Measured properties

compound, source, unit cell
"PrBa2Cu3O6.15 (P4/mmm, tetragonal, 10 K)", experimental, "a = 3.9 Å, c = 11.832 Å"